Y5Ge3
Gap: 0 eV

YMo6S8
Gap: 0 eV